Laboratory data

Experiment gives Mg2Al4Si5O18 (cordierite) a melting point of 1740 K.